Reported measurements

[measured] Er2Co13Mn4: Curie temperature = 610 K
[measured] Pd0.983Fe0.017: Curie temperature = 89 K
[measured] ErFe2H3.5: Curie temperature = 450 K
[measured] Y2.75Bi0.25Fe3.5Al1.5O12: Curie temperature = 360 K
[measured] Pr0.38Nd0.36Pb0.26MnO3 (distorted perovskite): Curie temperature = 185 K
[measured] Tm3Co11B4: Curie temperature = 347 K
[measured] Eu0.96Gd0.04O (composition approximate): Curie temperature = 137 K
[measured] Co2MnAl (bulk): Curie temperature = 693 K